Reported measurements

[lab-measured] V6O11 (fit above the metal-insulator transition): Curie-Weiss temperature = -30 K
[lab-measured] Fe3Si4O10(OH)2 (minnesotaite): Curie-Weiss temperature = 38 K
[lab-measured] Mn2Mo(CN)8(H2O)8 (Curie-Weiss fit above 2 K): Curie-Weiss temperature = -6.052 K
[lab-measured] K2IrCl6 (Fm-3m): Curie-Weiss temperature = -32 K
[lab-measured] HoCu6Al6 (I4/mmm, ThMn12 type): Curie-Weiss temperature = -11 K
[lab-measured] ErP (Fm-3m, NaCl type): Curie-Weiss temperature = 0 K
[lab-measured] NdOs4As12 (Im-3, filled skutterudite, Curie-Weiss fit above about 60 K): Curie-Weiss temperature = -15.2 K
[lab-measured] Pr2O3: Curie-Weiss temperature = -73 K
[lab-measured] DyCo2B2: Curie-Weiss temperature = 67 K
[lab-measured] DyFe6Ge6: Curie-Weiss temperature = 62 K
[lab-measured] TmRh4B4 (Curie-Weiss fit above Tc): Curie-Weiss temperature = -0.46 K
[lab-measured] Pr (α, fit over 120-300 K): Curie-Weiss temperature = 0 K
[lab-measured] V2O3 (fit above 500 K, with constant term, along c): Curie-Weiss temperature = -740 K
[lab-measured] Li0.667Cr0.667Ni0.667O2 (R-3m, α-NaFeO2 type): Curie-Weiss temperature = -180 K
[lab-measured] EuPdSn (Pnma, TiNiSi type): Curie-Weiss temperature = 5 K
[lab-measured] KNiF3 (fit above 650 K): Curie-Weiss temperature = -851 K
[lab-measured] Nb2Co4O9 (P-3c1): Curie-Weiss temperature = -10 K
[lab-measured] Tb (α, polycrystalline or average): Curie-Weiss temperature = 224 K
[lab-measured] Ni3Al: Curie-Weiss temperature = 130 K
[lab-measured] CeNi2Sn2: Curie-Weiss temperature = -58.4 K
[lab-measured] PrPt2Si2: Curie-Weiss temperature = 7 K
[lab-measured] TlCr3S5 (powder): Curie-Weiss temperature = -259 K
[lab-measured] ZnFeF5(H2O)7 (fit 2.5-50 K): Curie-Weiss temperature = -1.05 K
[lab-measured] CaLa0.25Y0.75MnTiO6 (distorted perovskite, sample contains some Y2O3): Curie-Weiss temperature = 50 K